formula & method & unit cell \\
\hline
CaCu3Ti4O12 (experimental value in parentheses beside LDA result) & experiment & a = 7.384 Å \\
ThBe13 (Fm-3c, NaZn13 type (D2_3)) & experiment & a = 10.4 Å \\
CsEuGeS4 (orthorhombic) & experiment & a = 6.467 Å, b = 6.748 Å, c = 17.715 Å \\
Al(UO2)2(PO4)2(OH)(H2O)8 (threadgoldite, monoclinic) & experiment & b = 9.85 Å \\
Fe2F5(H2O)2 (inverse weberite, 298 K) & experiment & c = 6.671 Å \\
Na2Zn(SO4)2(H2O)4 (changoite) & experiment & a = 11.077 Å, b = 8.249 Å, c = 5.532 Å \\
Mo2C (α, orthorhombic, 67.5 at.% Mo) & experiment & a = 4.733 Å, b = 6.042 Å, c = 5.202 Å \\
Pb (Fm-3m, fcc, 298 K) & experiment & a = 4.93 Å \\
Nd1.093Fe4B4 (rare-earth sublattice subcell of composite structure, 298 K) & experiment & c = 3.559 Å \\
CoNa2P2O7 & experiment & a = 7.698 Å, c = 10.282 Å \\
Al2O3 (γ, spinel type) & experiment & a = 7.9 Å \\
TiC (fcc) & experiment & a = 4.327 Å \\
PdIn (Pm-3m, CsCl type) & experiment & a = 3.22 Å \\
WTe2 (orthorhombic WTe2 type) & experiment & b = 3.483 Å \\
ZrSnTe & experiment & a = 4.06 Å, c = 8.705 Å \\
Na4TiO(PO4)2 (573 K) & experiment & a = 15.647 Å, b = 14.989 Å, c = 7.081 Å \\
La2Zr2O7 (Fd-3m, powder, pyrochlore) & experiment & a = 10.774 Å \\
BaAl3(PO4)(PO3OH)(OH)6 (gorceixite) & experiment & a = 12.217 Å, b = 7.056 Å, c = 7.061 Å \\
Na2Sn(OH)6 (J1_2 type) & experiment & a = 5.96 Å, c = 14.2 Å \\
ZnTiO3 (R-3, powder, ecandrewsite (ilmenite type)) & experiment & a = 5.077 Å, c = 13.92 Å \\
ThOs2 (Fd-3m, MgCu2 type) & experiment & a = 7.705 Å \\
Cu2P2O7 (β, 373 K) & experiment & a = 6.827 Å, b = 8.118 Å, c = 4.576 Å \\
K7.2Sm3.6(SO4)9 (powder, monoclinic, unique axis c) & experiment & a = 13.433 Å, b = 18.144 Å, c = 13.421 Å \\
Ca2ZnSi2O7 (P-421m, hardystonite) & experiment & a = 7.823 Å, c = 5.013 Å \\
Pb(Zn0.0667Nb0.1333Zr0.4Ti0.4)O3 (ceramic, tetragonal perovskite, doped with 1.5 wt% CoCO3) & experiment & a = 4.018 Å, c = 4.047 Å \\
Ca(UO2)2(PO4)2(H2O)10.5 (I4/mmm, autunite, natural mineral, water content 10-12 H2O) & experiment & a = 7.003 Å, c = 20.67 Å \\
CaNa2P2O7(H2O)4 (canaphite) & experiment & a = 10.529 Å, b = 8.48 Å, c = 5.67 Å \\
Zr3P (Ti3P type) & experiment & a = 10.8 Å, c = 5.355 Å \\
GdRh3 (P63/mmc, CeNi3 type, high-temperature form) & experiment & a = 5.235 Å, c = 17.4 Å \\
BaTiO3 (perovskite, cubic or pseudocubic cell) & experiment & a = 3.98 Å \\
NH4I (CsCl type, 256 K) & experiment & a = 4.37 Å \\
Ni2MnGa (tetragonal martensite, 10 K) & experiment & a = 5.925 Å, c = 5.563 Å \\